Measured properties

Si (substitutional donor, +/0, for Sb) was studied experimentally, and its defect level below the conduction band equals 42.7 meV.
As measured, CdTe (donor, interstitial, for Li) is found to have a defect level below the conduction band of 13.9 meV.
As measured, GaP (donor, P site, for Se) is found to have a defect level below the conduction band of 105 meV.
Si (donor, 1s ground state, for P) was studied experimentally, and its defect level below the conduction band equals 45.5 meV.